| composition | microindentation hardness [kgf/mm²], experimental |
|---|---|
| NbB2 (30 g load) | 2600 |
| ZnB22 (R-3m, 30 g load) | 3510 |